Laboratory data

Measurements on NpF6 (237Np, against NpAl2, for Np, 4.2 K) yield an isomer shift of -64 mm/s.